Measured properties

Co0.1Mn0.9Ga2O4 (Fd-3m, spinel) by measurement -> unit cell a = 8.45 Å
MnBi2Te4 (R-3m) by measurement -> unit cell a = 4.31 Å, c = 40.74 Å
NaGdF4 (P-6, hexagonal) by measurement -> unit cell a = 6.03 Å, c = 3.61 Å
Au3Nd3Sb4 (I-43d, Au3Y3Sb4 type) by measurement -> unit cell a = 9.96 Å
MoC (γ) by measurement -> unit cell a = 2.9 Å, c = 2.81 Å
ErNi4B (P6/mmm, 298 K) by measurement -> unit cell c = 6.94 Å
ZrO2 (Fm-3m, cubic) by measurement -> unit cell a = 5.12 Å
WC (simple hexagonal) by measurement -> unit cell a = 2.9 Å, c = 2.83 Å
SbNSr3 (Pm-3m, cubic antiperovskite) by measurement -> unit cell a = 5.17 Å
Be5Pd (C15, disordered) by measurement -> unit cell a = 5.98 Å
LiMgFeF6 (P42/mnm, trirutile) by measurement -> unit cell c = 9.07 Å
Ni12P5 (Ni12P5 LT, annealed at 850 C, multiphase sample) by measurement -> unit cell a = 8.65 Å